Experiment gives Be3SiO4(OH)2(H2O) (beryllite) a density of 2.196 g/cm³.

Experiment gives I a density of 5 g/cm³.

Experiments find that NaAlSiO4 (carnegieite) has a density of 2.57 g/cm³.

Experiments find that NaI(H2O)2 (P-1, X-ray density) has a density of 2.47 g/cm³.

Experiments find that Sm (α, 293 K) has a density of 7.536 g/cm³.

Experiment gives SrSnO3 (perovskite, from unit-cell volume) a density of 6.434 g/cm³.

Experiment gives Cu (initial density of shock-compression sample) a density of 8.93 g/cm³.

Experiments find that Na2CO3(H2O)10 (C2/c, natron) has a density of 1.44 g/cm³.

Experiments find that H2O (ice, 173 K) has a density of 0.9273 g/cm³.

Experiments find that ZrCo6Ge6 (P6/mmm) has a density of 8.45 g/cm³.

Experiments find that GaS (298 K) has a density of 3.86 g/cm³.

Experiment gives WOCl2 (monoclinic) a density of 5.92 g/cm³.